For Ga₂Sn₂S₅, Eg = 2.14 eV.

The forbidden gap in SrSnO₃ amounts to 4.16 eV.